{"formula": "NaZnHP2O7 (shortest P-O distance, for P-O)", "source": "experimental", "bond length [Å]": 1.488}
{"formula": "TaO2 (rutile type, the other two bonds of the octahedron, for Ta-O)", "source": "experimental", "bond length [Å]": 1.998}
{"formula": "NiF2 (P42/mnm, rutile, two axial bonds of octahedron, for Ni-F)", "source": "experimental", "bond length [Å]": 1.981}
{"formula": "EuSe (Fm-3m, NaCl type (B1), for Eu-Se)", "source": "experimental", "bond length [Å]": 3.092}
{"formula": "Na4FeO4 (mean over distorted FeO4 tetrahedron, for Fe-O)", "source": "experimental", "bond length [Å]": 1.81}
{"formula": "CrBr2 (shortest Cr-X in Jahn-Teller elongated octahedron, for Cr-Br)", "source": "experimental", "bond length [Å]": 2.54}
{"formula": "Ho (α, hP2, for Ho-Ho, 298 K)", "source": "experimental", "bond length [Å]": 3.487}
{"formula": "NiAs2 (r, pararammelsbergite type, average of six bonds, for Ni-As, 298 K)", "source": "experimental", "bond length [Å]": 2.38}
{"formula": "Pb3O4 (P42/mbc, minium, Pb(IV)-O, two shorter bonds, for Pb-O)", "source": "experimental", "bond length [Å]": 2.145}
{"formula": "Si (Fd-3m, diamond cubic, for Si-Si, 293 K)", "source": "experimental", "bond length [Å]": 2.351}
{"formula": "Sm (rhombohedral, for Sm-Sm, 298 K)", "source": "experimental", "bond length [Å]": 3.59}
{"formula": "Fe0.5Ni0.5Sb2 (Pnnm, marcasite/loellingite type, two of the six cation-anion bonds, for (Fe,Ni)-Sb, 298 K)", "source": "experimental", "bond length [Å]": 2.572}